{"formula": "YbTm2Se4 (α, rhombohedral CaHo2Se4 type)", "source": "experimental", "unit cell": "a = 4.06 Å, c = 20.41 Å"}